Measured properties

As measured, Si (for Cu, 1373 K) is found to have a solid solubility of 8e+17 per cm³.